Experimental results

Hg2Mg2F6O (Fd-3m, pyrochlore) was studied experimentally, and its unit cell equals a = 10.28 Å. PtSnS (orthorhombic) was studied experimentally, and its unit cell equals a = 6.12 Å, b = 6.12 Å, c = 6.1 Å. KCoF3 (Pm-3m, cubic perovskite) was studied experimentally, and its unit cell equals a = 4.07 Å. As measured, YBa1.8La0.2Cu3O7.10 (orthorhombic 1-2-3) is found to have a unit cell of a = 3.82 Å, b = 3.88 Å, c = 11.65 Å. Na4P4O12(H2O)4 (monoclinic) was studied experimentally, and its unit cell equals a = 9.67 Å, b = 12.36 Å, c = 6.17 Å. As measured, TiCo2 (Fd-3m, MgCu2 type (C15)) is found to have a unit cell of a = 6.69 Å. As measured, HfNi (CrB type (Bf)) is found to have a unit cell of a = 3.22 Å, b = 9.82 Å, c = 4.12 Å. As measured, LuSI (hexagonal) is found to have a unit cell of a = 10.53 Å, c = 4.05 Å. CaZn5 (hexagonal) was studied experimentally, and its unit cell equals a = 5.42 Å, c = 4.19 Å. As measured, Mo (powder, 309 K) is found to have a unit cell of a = 3.15 Å. DyRuB2 (orthorhombic LuRuB2 type) was studied experimentally, and its unit cell equals a = 5.89 Å, b = 5.3 Å, c = 6.35 Å. PdSeTe (P-3m1, CdI2 type) was studied experimentally, and its unit cell equals a = 3.9 Å, c = 4.98 Å. As measured, TiP2O7 (K6_1) is found to have a unit cell of a = 7.8 Å. As measured, La10W2O21 (F-43m, cubic) is found to have a unit cell of a = 11.18 Å. As measured, AsSb (R-3m, allemontite) is found to have a unit cell of a = 4.04 Å, c = 10.96 Å. As measured, CdInTe2 (tetragonal (β)) is found to have a unit cell of a = 12.61 Å, c = 7.43 Å.